Ca3Al2O6 (cubic, 298 K) | measured | standard entropy 49 cal/(mol K)
Na2CO3(H2O)7 (298 K) | measured | standard entropy 102 cal/(mol K)